Reported measurements

Q: What magnetic order has been measured for Sr2Fe1.5Cr0.5O5 (Pm-3m, cubic, disordered oxygen vacancies, G-type)?
A: antiferromagnetic.

Q: What magnetic order has been measured for Fe3N (P6322, ε)?
A: ferromagnetic.